Laboratory data

formula, source, bond length [Å]
"Lu3Ga5O12 (Ia-3d, garnet, tetrahedral site, for Ga-O)", experimental, 1.852
K2PbCo(NO2)6 (for K-O), experimental, 3.054
"Fe2O3 (R-3c, hematite, shorter of two octahedral distances, for Fe-O)", experimental, 1.945
"Ba2NiF6 (tetragonal, longer of two Ni-F distances, for Ni-F)", experimental, 2.03
"FeAl2O4 (Fd-3m, hercynite, tetrahedral A site, for Fe-O)", experimental, 1.954
"Be (P63/mmc, hcp, for Be-Be, 298 K)", experimental, 2.225
"Ce2Ni7 (hP36, for Ni-Ni)", experimental, 2.46
"Ca4(F1.5(OH)0.5)Si2O7 (cuspidine, average over silicate tetrahedra, for Si-O)", experimental, 1.619
"Al2Si2O5(OH)4 (Cc, dickite, mean over tetrahedral site Si1, for Si-O)", experimental, 1.612
"La2NiO4 (I4/mmm, K2NiF4 type, shortest La-O bond, for La-O)", experimental, 2.32
"CuCl2 (four equatorial bonds of elongated octahedron, for Cu-Cl)", experimental, 2.262
"GaAs (tetrahedral structure, zinc blende or wurtzite, for Ga-As)", experimental, 2.448
"TeCl4 (C2/c, monoclinic, mean of three terminal bonds, for Te-Cl)", experimental, 2.311
"CrSb (P63/mmc, NiAs type, for Cr-Sb)", experimental, 2.74
"Ce2TeO2 (average, coordination number 4, for Ce-O)", experimental, 2.37
"KVO3 (bridging oxygen, for V-O)", experimental, 1.81
"Cu(N3)2 (Pnma, for Cu-N)", experimental, 2
"Y0.6Pr0.4Ba2Cu3O7 (orthorhombic, Cu(1)-O(1) bond, for Cu-O)", experimental, 1.8506
"FeSO4(H2O) (mean of six in MeO6 octahedron, for Fe-O)", experimental, 2.11
"WTe2 (Pmn21, orthorhombic, within zigzag metal chain, for W-W)", experimental, 2.86
"ClNO (solid, for N-Cl, 153 K)", experimental, 2.19
"AuF3 (shorter of two Au-F distances, for Au-F)", experimental, 1.92
"CuCl2(H2O)2 (water, for O-H)", experimental, 0.954
"KNaPt(CN)4(H2O)3 (intrachain Pt-Pt spacing, for Pt-Pt)", experimental, 3.26
"PdS2 (PdS2 type, elongated pyrites variant, four nearest S, coplanar, for Pd-S)", experimental, 2.3
"(NO)2Sc(NO3)5 (to monodentate nitrate, for Sc-O)", experimental, 2.176
"Ge (four-coordinate structure, for Ge-Ge)", experimental, 2.44
"XeF4 (P21/c, average, corrected for thermal motion, for Xe-F)", experimental, 1.95
"Co3S4 (Fd-3m, linnaeite, tetrahedral site, for Co-S)", experimental, 2.185
"AmP (Fm-3m, NaCl type (B1), for Am-P)", experimental, 2.855
"CsSc0.70Cl3 (P63/mmc, CsNiCl3 type, for Sc-Sc)", experimental, 3.0244
"KHF2 (F...F distance across hydrogen bond in HF2 ion, for F-F)", experimental, 2.277